composition & method & Seebeck coefficient [μV/K] \\
\hline
ZnSb (polycrystal, 2.6e+19 carriers per cm³, doped with 0.002 at.% Ag, p-type) & experiment & 181 \\